Reported measurements

Pb2RhF7 (monoclinic) by measurement -> monoclinic angle β 90.94 °